Measured properties

compound, source, cohesive energy [kJ/mol]
"Th (atomisation enthalpy at 298 K, from standard state, 298 K)", measured, 575
Fe (sublimation enthalpy), measured, 413